Laboratory data

[measured] Be2C: thermal conductivity = 0.21 W/(cm K)
[measured] SiC (one value given for all polytypes, 298 K): thermal conductivity = 4.5 W/(cm K)
[measured] C (Fd-3m, diamond, type I, 100 K): thermal conductivity = 30.1 W/(cm K)
[measured] Nb (bcc, 273 K): thermal conductivity = 0.533 W/(cm K)